formula	defect level below the conduction band (experimental) [eV]
Si (donor, formed by heating at 300 to 500 C, for O)	0.13
SiC (P63mc, film, 4H, EH7 centre, +2 state, n-type epilayer, for C vacancy)	1.537